Reported measurements

compound & method & magnetic order \\
\hline
PrNi2As2 (HT) & experiment & antiferromagnetic \\